formula	unit cell (experimental)
BaGd2S4 (CaFe2O4 type)	a = 12.21 Å, b = 14.65 Å, c = 4.08 Å
FeSO4(H2O)7 (melanterite, monoclinic)	a = 14.072 Å, b = 6.503 Å, c = 11.041 Å
Y (P63/mmc, hcp, along a)	a = 3.67 Å
Ni (Fm-3m, fcc, alpha phase at the transition to beta-NiH)	a = 3.522 Å
RhCr3 (Pm-3n, A15, annealed at 1020 C for 450 h)	a = 4.674 Å
Y4Al4O12 (Ia-3d, garnet)	a = 11.989 Å
K2ZnSn2Se6 (tetragonal)	a = 8.151 Å, c = 19.57 Å
Mg41Nd5 (I4/m, βe, tetragonal)	a = 14.7 Å, c = 10.4 Å
NaAlSi3O8 (high-temperature albite)	a = 8.15 Å, b = 12.88 Å, c = 7.11 Å
Lu5Ni19B6 (P6/mmm, 298 K)	c = 17.161 Å
TiC (cubic close-packed)	a = 4.334 Å
Pr3Co11B4 (P6/mmm, Ce3Co11B4 type, 298 K)	c = 9.785 Å
Al2(OH)4SO4(H2O)7 (aluminite)	a = 7.44 Å, b = 15.583 Å, c = 11.7 Å
TiN (face centred cubic)	a = 4.244 Å
Nd1.1417Fe4B4 (Fe-B sublattice subcell of composite structure, 298 K)	c = 3.908 Å
Be2Fe (hP12)	a = 4.21 Å
Pb9Sb8S21 (semseyite, monoclinic)	c = 24.589 Å
WRh2 (P63/mmc, A3)	a = 2.73 Å, c = 4.38 Å
Ba4.5Nd9Ti18O54 (ceramic, subcell, ignoring doubled c)	c = 3.849 Å
Lu1.30Y0.3Ni20.6B6.5 (Fm-3m, 298 K)	a = 10.633 Å
Fe(NH3)6I2 (J1_1 type)	a = 10.99 Å
Ti5Sn3 (hexagonal)	a = 8.049 Å, c = 5.454 Å
CsUF6 (R-3, KOsF6 type, hexagonal axes)	a = 8.04 Å, c = 8.39 Å
Li2FeSiO4 (powder, Pmn2_1 orthorhombic, Li3PO4-based)	a = 6.27 Å, b = 5.33 Å
SiC (α (hexagonal))	a = 3.073 Å
Fe2SiO4 (olivine)	a = 4.821 Å, b = 10.477 Å, c = 6.086 Å
YbCr2Al20 (Fd-3m, powder, CeCr2Al20 type)	a = 14.447 Å
CeO1.688 (bcc)	a = 11.107 Å
EuF3 (orthorhombic YF3 type)	a = 6.622 Å, b = 7.019 Å, c = 4.396 Å
(SnSe)1.15(V1.23Se2)1 (film)	c = 12.03 Å
Ni13P3Sn8 (T4, Ni13P3Sn8 type, triclinic)	c = 13.2 Å
NdCo4B	a = 5.079 Å, c = 6.879 Å